InAs (F-43m, zincblende, isotropic polycrystal average) by measurement -> shear modulus 31.4 GPa
Mo (polycrystal, powder metallurgy, static, 298 K) by measurement -> shear modulus 119.49 GPa
Al2O3 (R-3c, sapphire) by measurement -> shear modulus 148 GPa
Ti (P63/mmc, polycrystal, α, commercially pure) by measurement -> shear modulus 46 GPa
MgO (treated as isotropic solid) by measurement -> shear modulus 129 GPa
MgO (resolved on {110}<1-10> slip system, relaxed and unrelaxed equal) by measurement -> shear modulus 106.5 GPa
Nd (polycrystal, 298 K) by measurement -> shear modulus 16 GPa
Mg1.82Fe0.18SiO4 (Imma, wadsleyite) by measurement -> shear modulus 105.43 GPa